Values from experiment

## Al(OH)Si2O5(H2O)2 (at 589 nm, greatest principal value)
Experimental results
refractive index: 1.565

## Na2(UO2)2(PO4)2(H2O)8 (P4/nmm, at 589 nm, sodium autunite, along c)
Experimental results
refractive index: 1.558

## Na10Fe2Si8O24 (at 589 nm, hexagonal, in the basal plane)
Experimental results
refractive index: 1.609

## KCa4FSi8O20(H2O)8 (at 589 nm, apophyllite, along c)
Experimental results
refractive index: 1.5418

## LiNO3 (R-3c, at 589 nm, trigonal (G0_1), in the basal plane)
Experimental results
refractive index: 1.735

## AlF3 (film, at 200 nm)
Experimental results
refractive index: 1.4

## Na2SO4 (at 589 nm, thenardite, middle principal value)
Experimental results
refractive index: 1.4731

## Zn2Pb(AsO4)2(H2O)2 (at 589 nm, least principal value)
Experimental results
refractive index: 1.72

## NH4Cl (at 589 nm, sal-ammoniac)
Experimental results
refractive index: 1.639

## (PbMg0.3333Nb0.6667O3)0.74(PbTiO3)0.26 (at 633 nm, poled along <111>, along c, 298 K)
Experimental results
refractive index: 2.595

## NaCaAlF6(H2O) (at 589 nm, pachnolite, middle principal value)
Experimental results
refractive index: 1.413

## HgS (at 620 nm, α, in the basal plane, 298 K)
Experimental results
refractive index: 2.9028

## CsI (at 33000 nm, 297 K)
Experimental results
refractive index: 1.7004

## Li2CO3 (at 589 nm, monoclinic, middle principal value, 298 K)
Experimental results
refractive index: 1.567

## Sb2O3 (Pccn, at 589 nm, valentinite, least principal value)
Experimental results
refractive index: 2.18

## Ag (film, at 200 nm)
Experimental results
refractive index: 1.13

## Mg4Al2(OH)12(CO3)(H2O)3 (at 589 nm, quintinite, in the basal plane)
Experimental results
refractive index: 1.533

## SiC (average index)
Experimental results
refractive index: 2.68

## BaHPO4 (orthorhombic, single value listed for biaxial crystal)
Experimental results
refractive index: 1.635

## Pb (at 1060 nm, 298 K)
Experimental results
refractive index: 1.41

## NaH2PO4(H2O)1 (at 671 nm, greatest principal value)
Experimental results
refractive index: 1.4841

## Co2SiO4 (Imma, at 589 nm, beta (modified spinel), greatest principal value)
Experimental results
refractive index: 1.95

## Ge (approximately 1-5 um wavelength)
Experimental results
refractive index: 4

## Al2O3 (R-3c, at 546.1 nm, ruby, ruby, 0.05 wt% Cr, in the basal plane, 295 K)
Experimental results
refractive index: 1.7707